Values from experiment

formula & method & transverse speed of sound [m/s] \\
\hline
KAlSi3O8 (orthoclase, isotropic average, natural mineral) & experiment & 3260 \\